How wide is the forbidden gap in KIO3? It's 4.02 eV.

The conduction band of KCeSe4 lies 1.59 eV above its valence band.